Task: give the experimental result for NiSi2.
Answer: linear thermal expansion coefficient 12.06 10⁻⁶/K

Task: give the experimental result for LaS (300 K).
Answer: linear thermal expansion coefficient 11.6 10⁻⁶/K

Task: give the experimental result for ZrO2 (P21/c, monoclinic, 293 to 1273 K).
Answer: linear thermal expansion coefficient 7.1 10⁻⁶/K

Task: give the experimental result for Zr (Im-3m, β (bcc), high-temperature phase).
Answer: linear thermal expansion coefficient 9.7 10⁻⁶/K

Task: give the experimental result for Cu2O (Pn-3m, cuprite, 283 K).
Answer: linear thermal expansion coefficient 0.23 10⁻⁶/K

Task: give the experimental result for TiB2 (particulate reinforcement).
Answer: linear thermal expansion coefficient 8.1 10⁻⁶/K

Task: give the experimental result for SrZrO3 (perovskite, along b, 293 to 973 K).
Answer: linear thermal expansion coefficient 7.5 10⁻⁶/K

Q: What linear thermal expansion coefficient has been measured for BeO (mean up to 600 C)?
A: 9.7 10⁻⁶/K.

Task: give the experimental result for Ca0.025Mg2Al4.05Si4.95O18 (hexagonal cordierite (indialite structure), along c, 298 to 1083 K).
Answer: linear thermal expansion coefficient 0.05 10⁻⁶/K

Task: give the experimental result for Pu (93 K).
Answer: linear thermal expansion coefficient 31.13 10⁻⁶/K

Task: give the experimental result for Zr (α, in the basal plane).
Answer: linear thermal expansion coefficient 5.65 10⁻⁶/K

Q: What linear thermal expansion coefficient has been measured for Mg3Si4O10(OH)2 (talc, 293 to 473 K)?
A: 8 10⁻⁶/K.

Q: What linear thermal expansion coefficient has been measured for Nb4AlC3 (P63/mmc, ceramic, Ti4AlN3 type, 473 to 1373 K)?
A: 7.2 10⁻⁶/K.

Q: What linear thermal expansion coefficient has been measured for Al2O3 (ceramic, pressureless sintered)?
A: 8.6 10⁻⁶/K.

Task: give the experimental result for Rh (293 to 773 K).
Answer: linear thermal expansion coefficient 9.8 10⁻⁶/K

Q: What linear thermal expansion coefficient has been measured for Ag (90 K)?
A: 15.03 10⁻⁶/K.

Q: What linear thermal expansion coefficient has been measured for C (Fd-3m, film, diamond, CVD film, 500 K)?
A: 2.7 10⁻⁶/K.

Q: What linear thermal expansion coefficient has been measured for BeAl2O4 (chrysoberyl, along b, 300 K)?
A: 8.7 10⁻⁶/K.

Q: What linear thermal expansion coefficient has been measured for PbFe12O19 (powder, M-type hexaferrite, along a, 298 to 1273 K)?
A: 10.8 10⁻⁶/K.

Q: What linear thermal expansion coefficient has been measured for W (1300 K)?
A: 4.6 10⁻⁶/K.

Task: give the experimental result for Nb (135.7 K).
Answer: linear thermal expansion coefficient 5.82 10⁻⁶/K

Task: give the experimental result for B2O3 (amorphous, boron oxide glass, 273 to 373 K).
Answer: linear thermal expansion coefficient 15 10⁻⁶/K

Q: What linear thermal expansion coefficient has been measured for Sc2O3 (300 K)?
A: 6.4 10⁻⁶/K.

Q: What linear thermal expansion coefficient has been measured for TiO (298 to 1273 K)?
A: 12.31 10⁻⁶/K.